## As2Se3
Experimental results
spin-orbit splitting of the valence band: 40 meV

## CuGaSe2
Experimental results
spin-orbit splitting of the valence band: 230 meV

## CdS (P63mc, wurtzite, spin-orbit parameter, crystal field separate)
Experimental results
spin-orbit splitting of the valence band: 65 meV

## GaAs (F-43m, zincblende, 1.7 K)
Experimental results
spin-orbit splitting of the valence band: 346.4 meV